## MoAl7 (monoclinic)
Experimental results
unit cell: a = 5.12 Å, b = 13 Å, c = 13.5 Å

## Cu3Pt (cP4)
Experimental results
unit cell: a = 3.68 Å

## NbAl3 (I4/mmm, TiAl3 type (DO22))
Experimental results
unit cell: a = 3.85 Å

## CuPb13Sb7S24 (meneghinite, orthorhombic, 24-fold superstructure along c)
Experimental results
unit cell: a = 11.363 Å, b = 24.057 Å, c = 99.08 Å